Measured properties

- TlBr (Pm-3m, 300 K): linear thermal expansion coefficient (lab-measured) 52.5 10⁻⁶/K
- LiYF4 (tetragonal, Nd-doped, along c): linear thermal expansion coefficient (lab-measured) 9.5 10⁻⁶/K
- La(Al0.25Mg0.5Ta0.25)O3 (complex perovskite, approximate): linear thermal expansion coefficient (lab-measured) 11.9 10⁻⁶/K
- Ag3Sn (289 to 509 K): linear thermal expansion coefficient (lab-measured) 22.2 10⁻⁶/K
- WC (ceramic, mean up to this temperature): linear thermal expansion coefficient (lab-measured) 4.9 10⁻⁶/K
- MgO (298 to 2073 K): linear thermal expansion coefficient (lab-measured) 15.89 10⁻⁶/K
- Al2O3 (R-3c, sapphire, along c, 293 to 773 K): linear thermal expansion coefficient (lab-measured) 8.33 10⁻⁶/K
- BaTi4O9 (ceramic, substrate, typical value): linear thermal expansion coefficient (lab-measured) 8.3 10⁻⁶/K
- CrOCl (FeOCl type, along c, 78 to 300 K): linear thermal expansion coefficient (lab-measured) 5 10⁻⁶/K
- KMn0.9Co0.1F3 (cubic, from smoothed lattice parameters, 197.1 K): linear thermal expansion coefficient (lab-measured) 16.2 10⁻⁶/K
- ThO2 (2273 K): linear thermal expansion coefficient (lab-measured) 12.8 10⁻⁶/K
- Cd (along c, 200 K): linear thermal expansion coefficient (lab-measured) 57.5 10⁻⁶/K
- Pu (Fm-3m, δ, fcc, 591 to 725 K): linear thermal expansion coefficient (lab-measured) -8.8 10⁻⁶/K
- Ni (fcc, 273 to 373 K): linear thermal expansion coefficient (lab-measured) 13 10⁻⁶/K
- Pr0.9Sr0.1Co0.2Fe0.6Al0.2O3 (ceramic, orthorhombic perovskite, in air, oxygen content 3-delta, 373 to 973 K): linear thermal expansion coefficient (lab-measured) 15.2 10⁻⁶/K
- Si3N4 (ceramic, pressureless sintered with sintering aids, 298 to 1273 K): linear thermal expansion coefficient (lab-measured) 3.4 10⁻⁶/K